Measurements on Tl2Ba2Ca2Cu3O10 (film, Tl-2223, on LaAlO3, thalliated at 855 C) yield a superconducting temperature of 112 K.